[lab-measured] Cu (mean over 0-100 °C, 273 to 373 K): heat capacity = 24.1 J/(mol K)
[lab-measured] Mo (Im-3m, bcc, 298 K): heat capacity = 23.3 J/(mol K)
[lab-measured] Dy (α, hexagonal): heat capacity = 27.7 J/(mol K)
[lab-measured] PbO2: heat capacity = 64 J/(mol K)
[lab-measured] TiF3 (298 K): heat capacity = 92.04 J/(mol K)
[lab-measured] Rh: heat capacity = 25.34 J/(mol K)
[lab-measured] U: heat capacity = 27.44 J/(mol K)
[lab-measured] Se (α-Se, 298 K): heat capacity = 25.04 J/(mol K)
[lab-measured] AlN (ceramic, 300 K): heat capacity = 30.2 J/(mol K)
[lab-measured] Mg: heat capacity = 25.42 J/(mol K)
[lab-measured] Au (historical 1819 data): heat capacity = 24.6 J/(mol K)
[lab-measured] KAl3Si3O10(OH)2 (muscovite, 298 K): heat capacity = 326 J/(mol K)
[lab-measured] W (bcc): heat capacity = 24.71 J/(mol K)
[lab-measured] Li (298 K): heat capacity = 24.8 J/(mol K)
[lab-measured] Zr (hcp, 298 K): heat capacity = 25.2 J/(mol K)
[lab-measured] Re (listed as c_v, 293 K): heat capacity = 25.5 J/(mol K)